Measured properties

composition, source, unit cell
HgGa2S4 (chalcopyrite type), experimental, c = 10.26 Å
Na2S2O3(H2O)5, experimental, "a = 7.536 Å, b = 21.595 Å, c = 5.95 Å"
CdNa4(P3O9)2, experimental, "a = 13.05 Å, b = 7.952 Å, c = 14.19 Å"
"CeCo5.76Mn6.24 (I4/mmm, ThMn12 type, approximate composition, Mn-rich limit)", experimental, "a = 8.531 Å, c = 4.773 Å"
"FeSbS (gudmundite, 298 K)", experimental, "b = 5.93 Å, c = 6.73 Å"
"Ti0.288Mo0.218N0.482O0.012 (film, fcc, sputtered film, Mo substituted in TiN, residual compressive stress about 1.5 GPa)", experimental, a = 4.19 Å
Bi3CuS5, experimental, "a = 13.217 Å, b = 4.033 Å, c = 14.076 Å"
ErIn3S6 (orthorhombic), experimental, "a = 3.9 Å, b = 11.67 Å, c = 21.03 Å"
TeI (α), experimental, "a = 9.958 Å, b = 7.992 Å, c = 8.212 Å"
"Th2Al (I4/mcm, CuAl2 type)", experimental, "a = 7.62 Å, c = 5.86 Å"
"NiAs (P63mc, NiAs type)", experimental, "a = 3.619 Å, c = 5.034 Å"
Y1.5La0.5PbSi2S8 (trigonal), experimental, "a = 8.895 Å, c = 26.203 Å"
"Ni(OH)1.5(NO3)0.5 (hydroxynitrate II, single-layer lattice)", experimental, "a = 6.2 Å, c = 13.82 Å"
"SrBe0.75Ge1.25 (P6/mmm, AlB2 type)", experimental, "a = 4.08 Å, c = 4.66 Å"
Sr(Ca0.33Nb0.67)O3 (hexagonal ordered Ba(Sr0.33Ta0.67)O3 type), experimental, "a = 5.76 Å, c = 7.16 Å"
"Ba5Nb4O15 (P-3m1, 5H)", experimental, "a = 5.788 Å, c = 11.778 Å"